{"formula": "CrI2 (monoclinic, 298 K)", "source": "experimental", "formation enthalpy [kJ/mol]": -158}
{"formula": "FeF2", "source": "experimental", "formation enthalpy [kJ/mol]": -744}
{"formula": "Na0.676Ca0.657Al1.99Si3.01O10(H2O)2.647 (mesolite, 298 K)", "source": "experimental", "formation enthalpy [kJ/mol]": -5960}
{"formula": "FeS2 (Pa-3, pyrite, derived from fit to measured decomposition pressures, 298 K)", "source": "experimental", "formation enthalpy [kJ/mol]": -174}
{"formula": "N2O5 (solid, 298 K)", "source": "experimental", "formation enthalpy [kJ/mol]": -43}
{"formula": "RbH (fcc)", "source": "experimental", "formation enthalpy [kJ/mol]": -52}
{"formula": "V4O7 (298 K)", "source": "experimental", "formation enthalpy [kJ/mol]": -2660}
{"formula": "CuS (covellite, 298.15 K)", "source": "experimental", "formation enthalpy [kJ/mol]": -55}
{"formula": "LaI3 (298 K)", "source": "experimental", "formation enthalpy [kJ/mol]": -669}
{"formula": "Ba3N2 (298 K)", "source": "experimental", "formation enthalpy [kJ/mol]": -363}
{"formula": "CaSe (cubic)", "source": "experimental", "formation enthalpy [kJ/mol]": -364}
{"formula": "CsI (298 K)", "source": "experimental", "formation enthalpy [kJ/mol]": -337}
{"formula": "KAlSi3O8 (orthoclase, 298 K)", "source": "experimental", "formation enthalpy [kJ/mol]": -3810}
{"formula": "W3O8", "source": "experimental", "formation enthalpy [kJ/mol]": -2270}
{"formula": "FeS (troilite, 298.15 K)", "source": "experimental", "formation enthalpy [kJ/mol]": -102}
{"formula": "AgTlTe (298 K)", "source": "experimental", "formation enthalpy [kJ/mol]": -63}